{"formula": "Ge (nearly pure, intrinsic, 300 K)", "source": "lab-measured", "electron mobility [cm²/(V s)]": 3900}
{"formula": "Al0.14Ga0.86As (film, n-type, OMVPE epitaxial layer, Hall, 77 K)", "source": "lab-measured", "electron mobility [cm²/(V s)]": 18000}
{"formula": "GaAs (film, 4.7e+15 carriers per cm³, n-type, unintentionally doped, (111) epitaxial 23 um film on Czochralski spinel, Hall)", "source": "lab-measured", "electron mobility [cm²/(V s)]": 4200}
{"formula": "ZnTe (purest material, drift, 300 K)", "source": "lab-measured", "electron mobility [cm²/(V s)]": 340}
{"formula": "KNbO3 (intrinsic band mobility, along c)", "source": "lab-measured", "electron mobility [cm²/(V s)]": 0.5}
{"formula": "GaN (film, n-type, Si-doped, donor density 1e18 cm-3, Hall, 300 K)", "source": "lab-measured", "electron mobility [cm²/(V s)]": 329}
{"formula": "Al0.6Ga0.4As (film, MBE, Si-doped 1e18 cm-3, approximate, Hall, 298 K)", "source": "lab-measured", "electron mobility [cm²/(V s)]": 15}
{"formula": "GaN (P63mc, film, wurtzite, approximate record value, plasma-MBE epilayer on MOCVD GaN template, 300 K)", "source": "lab-measured", "electron mobility [cm²/(V s)]": 1200}
{"formula": "SnO2 (film, 1.3e+15 carriers per cm³, RF sputtered at 100 C, Ar:O2 = 6:4, Hall)", "source": "lab-measured", "electron mobility [cm²/(V s)]": 14.73}
{"formula": "Ag2Se", "source": "lab-measured", "electron mobility [cm²/(V s)]": 2000}
{"formula": "Pb0.80Sn0.20Te (1e+18 carriers per cm³, n-type, Hall, 4.2 K)", "source": "lab-measured", "electron mobility [cm²/(V s)]": 150000}
{"formula": "Si (Fd-3m, diamond, low doping, about 1e15 cm-3, 298 K)", "source": "lab-measured", "electron mobility [cm²/(V s)]": 1500}
{"formula": "Si (1.4e+16 carriers per cm³, majority carriers, n-type Czochralski, dopant-compensated)", "source": "lab-measured", "electron mobility [cm²/(V s)]": 683}
{"formula": "C (Fd-3m, diamond, very pure, lightly doped, 298 K)", "source": "lab-measured", "electron mobility [cm²/(V s)]": 1800}
{"formula": "Ga2O3 (C2/m, film, 4.8e+17 carriers per cm³, β, n-type, LPCVD on off-axis c-sapphire, highest of series)", "source": "lab-measured", "electron mobility [cm²/(V s)]": 106.6}
{"formula": "SiC (P63mc, 1e+16 carriers per cm³, 4H, donor density 1e16 cm-3, in the basal plane)", "source": "lab-measured", "electron mobility [cm²/(V s)]": 800}
{"formula": "CuInSe2 (n-type, maximum versus temperature, Hall, 138 K)", "source": "lab-measured", "electron mobility [cm²/(V s)]": 1549}
{"formula": "Si (film, 1e+16 carriers per cm³, n-type, 1.0 um (111) film on (111) spinel, Hall)", "source": "lab-measured", "electron mobility [cm²/(V s)]": 480}
{"formula": "Ga2O3 (film, 4.8e+17 carriers per cm³, β, Si-doped n-type, LPCVD on 6° off-axis c-sapphire, Hall, 298 K)", "source": "lab-measured", "electron mobility [cm²/(V s)]": 106.6}
{"formula": "In2O3 (film, H-doped, sputtered and post-annealed)", "source": "lab-measured", "electron mobility [cm²/(V s)]": 140}
{"formula": "ZnSe (film, 1.5e+17 carriers per cm³, n-type, epitaxial on semi-insulating GaAs, Hall factor taken as 1, Hall, 300 K)", "source": "lab-measured", "electron mobility [cm²/(V s)]": 395}
{"formula": "Ga2O3 (C2/m, 3e+18 carriers per cm³, β, n-type, Si-doped, Hall)", "source": "lab-measured", "electron mobility [cm²/(V s)]": 80}
{"formula": "In2O3 (amorphous)", "source": "lab-measured", "electron mobility [cm²/(V s)]": 36}
{"formula": "Ge (n-type, 0.0368 ohm cm, Hall factor 3pi/8, Hall, 298 K)", "source": "lab-measured", "electron mobility [cm²/(V s)]": 1200}
{"formula": "PbTe (film, 5e+17 carriers per cm³, n-type evaporated film, 0.3 um thick, 298 K)", "source": "lab-measured", "electron mobility [cm²/(V s)]": 1100}
{"formula": "GaSb (cubic, 300 K)", "source": "lab-measured", "electron mobility [cm²/(V s)]": 4000}
{"formula": "PbS (lightly doped, 300 K)", "source": "lab-measured", "electron mobility [cm²/(V s)]": 600}
{"formula": "SiC (P63mc, 4H, in the basal plane, 300 K)", "source": "lab-measured", "electron mobility [cm²/(V s)]": 800}
{"formula": "InSb (film, 0.7 um film on Si)", "source": "lab-measured", "electron mobility [cm²/(V s)]": 48000}
{"formula": "GaAs (film, undoped thick n-type film on BeO, approximate maximum, carriers mid-10^16 cm-3)", "source": "lab-measured", "electron mobility [cm²/(V s)]": 3000}
{"formula": "GaSb (6.3e+18 carriers per cm³, Te-doped, n-type, Hall, 300 K)", "source": "lab-measured", "electron mobility [cm²/(V s)]": 1876}
{"formula": "C (Fd-3m, diamond, approximate)", "source": "lab-measured", "electron mobility [cm²/(V s)]": 2400}